Reported measurements

| formula | thermal conductivity [W/(m K)], experimental |
|---|---|
| Sn (solder, manufacturer's data) | 63 |
| Ba (300 K) | 18 |
| (LaS)1.083NbS2 (polycrystal, misfit-layered, lattice part, textured polycrystal, nominal composition, in the basal plane, 950 K) | 1.2 |
| LiLuF4 (I41/a, scheelite, along c, 300 K) | 6.3 |
| Sb (highest-purity specimen, 300 K) | 26 |
| Cu (Fm-3m, polycrystal, fcc, electrodeposited, 99.8% pure, 273 to 373 K) | 389 |
| Al0.5Ga0.5As (298 K) | 11 |
| SiC (ceramic, pressureless sintered, 3.12 g/cm3, 1273 K) | 45 |
| SiC (ceramic, sintered, density 3.1 g/cm3, 298 K) | 84 |
| Cu | 410 |
| Al2O3 (R-3c, ceramic, corundum, 99.7 wt% alumina, commercial substrate) | 38 |
| WSi2 (ceramic, pressed and sintered, 298 K) | 19 |
| Si3N4 (ceramic, typical structural ceramic, 298 K) | 10 |
| Al2O3 (ceramic, hot pressed) | 29 |
| SiC (ceramic, direct-sintered, 3.15 g/cm3, 293 K) | 150 |
| BaTiO3 (298 K) | 1.9 |